Measured properties

BN (hexagonal, approximate value, along c) by measurement -> thermal conductivity 3 W/(m K)
Sn (in the basal plane, 200 K) by measurement -> thermal conductivity 82 W/(m K)
Sm2Zr2O7 (ceramic, 1473 K) by measurement -> thermal conductivity 1.77 W/(m K)
Er (P63/mmc, hcp) by measurement -> thermal conductivity 13 W/(m K)
W2B5 (298 K) by measurement -> thermal conductivity 52 W/(m K)
Hf0.6Zr0.4NiSn0.995Sb0.005 (polycrystal, half-Heusler, lattice part, 298 K) by measurement -> thermal conductivity 3.09 W/(m K)
AlN (ceramic, purity >99.5%) by measurement -> thermal conductivity 140 W/(m K)
SiC (ceramic, typical recommended value, 1273 K) by measurement -> thermal conductivity 40 W/(m K)
Ti (373 K) by measurement -> thermal conductivity 22.62 W/(m K)
Si (800 K) by measurement -> thermal conductivity 42.2 W/(m K)
Ni0.78Cr0.22 (approximate, alloy composition given in wt%, 573 K) by measurement -> thermal conductivity 17 W/(m K)
Ti (99.99% pure, upper of two data sets, 100 K) by measurement -> thermal conductivity 35 W/(m K)
Nd (smoothed by polynomial fit, 1200 K) by measurement -> thermal conductivity 22.798 W/(m K)
Cu (polycrystal, commercial sheet) by measurement -> thermal conductivity 377 W/(m K)
W (polycrystal, 200 K) by measurement -> thermal conductivity 188 W/(m K)
Zr0.5Hf0.5CoSb0.8Sn0.2 (F-43m, half-Heusler, MgAgAs type, p-type, total, 300 K) by measurement -> thermal conductivity 4.1 W/(m K)